Laboratory data

Mo (approximate) by measurement -> resistivity 5 μΩ cm
CuAl (η2) by measurement -> resistivity 11.4 μΩ cm
Ni2P (293 K) by measurement -> resistivity 32 μΩ cm
Cu0.805Zn0.195 (80 wt% Cu, 100 K) by measurement -> resistivity 3.44 μΩ cm
As (hexagonal, 293 K) by measurement -> resistivity 35.7 μΩ cm
V2AlC (MAX phase, residual resistivity ratio 7.1, 300 K) by measurement -> resistivity 25 μΩ cm
Ir (1000 K) by measurement -> resistivity 20.4 μΩ cm
Pu (Fddd, γ, face-centered orthorhombic, high-temperature phase) by measurement -> resistivity 110 μΩ cm
Pb (cable sheath grade, 293 K) by measurement -> resistivity 21.4 μΩ cm
C8K (stage 1, in the basal plane, 300 K) by measurement -> resistivity 9.09 μΩ cm
Au (intrinsic part, residual resistivity subtracted, 800 K) by measurement -> resistivity 6.742 μΩ cm
Zr (P63/mmc, hcp, 298 K) by measurement -> resistivity 41.7 μΩ cm
Ni0.70Fe0.30 (298 K) by measurement -> resistivity 20 μΩ cm
Pt (annealed) by measurement -> resistivity 9.8 μΩ cm
Cu0.9903Zn0.0097 (300 K) by measurement -> resistivity 2.02 μΩ cm
ReO3 (ReO3 type, 300 K) by measurement -> resistivity 10 μΩ cm
Fe0.51Co0.49 by measurement -> resistivity 7 μΩ cm
Au (high purity, given as conductivity, 300 K) by measurement -> resistivity 2.35 μΩ cm
K (273 K) by measurement -> resistivity 6.55 μΩ cm
Fe0.052Ni0.948 (300 K) by measurement -> resistivity 10.9 μΩ cm
Li (conductivity, 273 K) by measurement -> resistivity 8.93 μΩ cm
Pb (electrical conductivity, 298 K) by measurement -> resistivity 19.2 μΩ cm
Sn (173 K) by measurement -> resistivity 7.57 μΩ cm
Ag (printed as conductivity, 273 K) by measurement -> resistivity 1.52 μΩ cm
Co2Si (film, approximate value) by measurement -> resistivity 70 μΩ cm
Fe0.507Co0.471V0.022 by measurement -> resistivity 28 μΩ cm
Ag0.397Pd0.603 (nominal composition, converted from wt%) by measurement -> resistivity 43 μΩ cm
Cu0.911Zn0.089 (273 K) by measurement -> resistivity 3.638 μΩ cm
Au0.558Pd0.442 (polycrystal, 400 K) by measurement -> resistivity 19.67 μΩ cm
Bi2.2Sr2Ca0.8Cu2O8 (in the basal plane, 300 K) by measurement -> resistivity 130 μΩ cm
Ag (81 K) by measurement -> resistivity 0.32 μΩ cm
MoSi2 (film, lowest reported thin-film value, 295 K) by measurement -> resistivity 40 μΩ cm